Experimental results

composition, source, thermal conductivity [W/(m K)]
W (280 K), experimental, 183
Si (100 K), experimental, 913
Nb3Sn (4.2 K), experimental, 0.04
"H2O (ice, 269 K)", experimental, 2.1
"SiO2 (amorphous, vitreous silica, approximate value, 123 K)", experimental, 0.85
Tb (194 K), experimental, 10
"C (Fd-3m, diamond, type IIa, 300 K)", experimental, 2310
"Al2O3 (ceramic, 99.7% purity, 0.2% porosity)", experimental, 37.7